- Ta2O5 (film, electron beam evaporated): Young's modulus (lab-measured) 60 GPa
- Ir (fcc): Young's modulus (lab-measured) 519 GPa
- Re (hexagonal): Young's modulus (lab-measured) 461 GPa
- Ti (1273 K): Young's modulus (lab-measured) 39 GPa
- Zr: Young's modulus (lab-measured) 92 GPa
- Al2O3 (ceramic, 99.5% purity): Young's modulus (lab-measured) 382 GPa
- V (Im-3m, bcc): Young's modulus (lab-measured) 127 GPa
- Au (commercial purity, 298 K): Young's modulus (lab-measured) 77 GPa